Laboratory data

| formula | refractive index, experimental |
|---|---|
| SiO2 (at 1159 nm, quartz, in the basal plane) | 1.5328 |
| ZnSe | 2.5 |
| H2O (at 405 nm, hexagonal ice, along c, 269.55 K) | 1.32 |
| TiO2 | 2.56 |
| KAl3Si3O10(OH)2 (at 589 nm, muscovite, greatest principal value) | 1.602 |
| GaP (film, at 650 nm, evaporated layer) | 3.29 |
| LiB3O5 (Pna21, at 632.8 nm, least principal value) | 1.5742 |
| CaF2 (fluorite, infrared window) | 1.41 |